Measured properties

Experiment gives K0.30MoO3 (metallic phase above 180 K, along b, 300 K) a plasma energy of 2.7 eV.